## KBe2BO3F2
Measured results
unit cell: a = 4.427 Å, c = 18.744 Å

## (NH4)2FeCl4(H2O)2 (H4_1 type)
Measured results
unit cell: a = 7.52 Å, c = 8.18 Å

## NaMgSO4F (monoclinic)
Measured results
unit cell: a = 6.67 Å, b = 8.587 Å, c = 7.052 Å

## SrCO3 (strontianite (aragonite type))
Measured results
unit cell: b = 8.376 Å

## HgLi2(PO3)4 (P21/c setting)
Measured results
unit cell: a = 9.445 Å, b = 9.983 Å, c = 9.518 Å

## Na6(SO4)2ClF (H5_8)
Measured results
unit cell: a = 10.1 Å

## TmBa2Cu3O7 (orthorhombic)
Measured results
unit cell: b = 3.881 Å

## Li3Sb (P63/mmc, Na3As type)
Measured results
unit cell: a = 4.7 Å, c = 8.31 Å

## CuV2S4 (powder, orthorhombic CDW phase, distorted spinel, average structure of incommensurately modulated phase, 70 K)
Measured results
unit cell: a = 6.948 Å, b = 6.942 Å, c = 9.801 Å

## TiB2 (film, phase in multiphase electroexplosion-alloyed layer on steel)
Measured results
unit cell: a = 3.032 Å

## CaPd(OH)6 (P-31c)
Measured results
unit cell: a = 5.66 Å, c = 9.23 Å

## Cu8SiSe6 (cubic)
Measured results
unit cell: a = 10.23 Å

## Cu2Pb2(SeO4)(SeO3)(OH)4 (schmiederite)
Measured results
unit cell: a = 9.922 Å

## LaNi4.6Al0.4 (P6/mmm, CaCu5 type)
Measured results
unit cell: a = 5.018 Å

## Sb2S3
Measured results
unit cell: a = 11.223 Å, b = 11.303 Å, c = 3.838 Å

## Cr3C2 (D5_10 (Cr3C2 type))
Measured results
unit cell: a = 11.46 Å, b = 5.52 Å, c = 2.85 Å